[lab-measured] C37.8AuCl3 (stage 3 graphite intercalation compound, c-axis identity period (layer repeat)): unit cell = c = 13.5 Å
[lab-measured] NbFe2 (P63/mmc, MgZn2 type (C14)): unit cell = a = 4.838 Å, c = 7.889 Å
[lab-measured] HgTe (F-43m, zincblende, 300 K): unit cell = a = 6.42 Å
[lab-measured] VN0.72 (Fm-3m, B1 (NaCl)): unit cell = a = 4.06 Å
[lab-measured] Sr10(PO4)6F2 (P63/m, apatite): unit cell = a = 9.72 Å
[lab-measured] KMgN (tetragonal): unit cell = a = 8.97 Å, c = 6.9 Å
[lab-measured] ThSiO4 (huttonite): unit cell = a = 6.8 Å, b = 6.96 Å, c = 6.54 Å
[lab-measured] LaNi5H6 (P6/mmm, CaCu5 type): unit cell = a = 5.382 Å, c = 4.252 Å